{"formula": "Li2.9PO3.3N0.46 (amorphous, for Li)", "source": "experimental", "activation energy of ionic conduction [eV]": 0.55}
{"formula": "K3Sb4O10(BO3) (for K)", "source": "experimental", "activation energy of ionic conduction [eV]": 0.325}
{"formula": "Li6BaLa2Ta2O12 (film, garnet, PLD film on MgO (100), about 200 nm thick, for Li)", "source": "experimental", "activation energy of ionic conduction [eV]": 0.42}
{"formula": "Li2P2S6 (C2/m, approximate value, for Li)", "source": "experimental", "activation energy of ionic conduction [eV]": 0.48}
{"formula": "NaAl11O17 (P63/mmc, β-alumina, Monofrax single crystals, for Na, 123 to 1073 K)", "source": "experimental", "activation energy of ionic conduction [eV]": 0.165}
{"formula": "La2Mo2O9 (for O)", "source": "experimental", "activation energy of ionic conduction [eV]": 1.2}
{"formula": "La0.9Sr0.1GaO2.95 (for O)", "source": "experimental", "activation energy of ionic conduction [eV]": 0.81}
{"formula": "La0.75Sr0.25Ga0.85Mg0.15O2.8 (for O)", "source": "experimental", "activation energy of ionic conduction [eV]": 1.12}
{"formula": "Cu2S (near 400 C, for Cu)", "source": "experimental", "activation energy of ionic conduction [eV]": 0.15}
{"formula": "NaBr (low-temperature term of two-term fit)", "source": "experimental", "activation energy of ionic conduction [eV]": 0.8126}
{"formula": "AgCl (cation vacancy contribution, for Ag, 323 to 523 K)", "source": "experimental", "activation energy of ionic conduction [eV]": 0.97}
{"formula": "LiF (from sigma*T fit, high-temperature region, 813 to 993 K)", "source": "experimental", "activation energy of ionic conduction [eV]": 2.07}
{"formula": "BaZr0.8Y0.2O3 (ceramic, cubic perovskite, total conductivity, wet N2 or Ar, 98.1% dense, 0.05 um grains, oxygen-deficient)", "source": "experimental", "activation energy of ionic conduction [eV]": 0.59}
{"formula": "LiBO2 (amorphous, film, quasi-flash evaporated film, for Li)", "source": "experimental", "activation energy of ionic conduction [eV]": 0.64}
{"formula": "LiAlSiO4 (P6422, for Li)", "source": "experimental", "activation energy of ionic conduction [eV]": 0.95}
{"formula": "NH4ClO4 (cubic, high-temperature phase, above about 240 C, for H)", "source": "experimental", "activation energy of ionic conduction [eV]": 2.5}
{"formula": "PbSnF4 (polycrystal, β, below the inflection at 435-475 K, from σT Arrhenius plot, for F)", "source": "experimental", "activation energy of ionic conduction [eV]": 0.36}
{"formula": "La0.8Sr0.2Ga0.8Mg0.2O3 (ceramic, oxygen-deficient, O3-delta, for O)", "source": "experimental", "activation energy of ionic conduction [eV]": 1.15}
{"formula": "PbBr2 (low-temperature range)", "source": "experimental", "activation energy of ionic conduction [eV]": 0.36}
{"formula": "LaF3 (tysonite, approximate, fluoride-ion motion, below 400 K, for F)", "source": "experimental", "activation energy of ionic conduction [eV]": 0.45}
{"formula": "AgBr (powder, 0.2 um octahedral emulsion grains, surface-generated interstitials, for Ag)", "source": "experimental", "activation energy of ionic conduction [eV]": 0.34}
{"formula": "La9.33Si5.8Ti0.2O26 (ceramic, apatite, total conductivity (grain plus grain boundary), low-density sintered, for O, 873 to 973 K)", "source": "experimental", "activation energy of ionic conduction [eV]": 1.061}
{"formula": "Li1.4Al0.4Ti1.6(PO4)3 (ceramic, NASICON-type, melt-quenched glass-ceramic, for Li)", "source": "experimental", "activation energy of ionic conduction [eV]": 0.52}
{"formula": "CaMg(CO3)2 (dolomite, extrinsic)", "source": "experimental", "activation energy of ionic conduction [eV]": 0.75}